Reported measurements

Task: give the experimental result for Sn (white, 77 K).
Answer: elastic constant C44 26 GPa

Task: give the experimental result for KF (240 K).
Answer: elastic constant C44 13 GPa

Q: What elastic constant C44 has been measured for KH2PO4?
A: 12 GPa.

Task: give the experimental result for TiO2 (rutile).
Answer: elastic constant C44 124 GPa

Q: What elastic constant C44 has been measured for FeS2 (Pa-3, pyrite, 473 K)?
A: 103 GPa.

Task: give the experimental result for ZnS (F-43m, zinc blende).
Answer: elastic constant C44 45 GPa

Task: give the experimental result for (ZrO2)0.8792(Y2O3)0.1208 (cubic, 473 K).
Answer: elastic constant C44 60 GPa

Task: give the experimental result for Al2O3 (900 K).
Answer: elastic constant C44 132 GPa

Q: What elastic constant C44 has been measured for PbSe (Fm-3m, rock salt, 77.4 K)?
A: 17 GPa.

Task: give the experimental result for Cu (293 K).
Answer: elastic constant C44 75 GPa

Q: What elastic constant C44 has been measured for Ag (Fm-3m, fcc, 300 K)?
A: 46 GPa.

Q: What elastic constant C44 has been measured for Be3Al2Si6O18 (P6/mcc, beryl, 298 K)?
A: 66 GPa.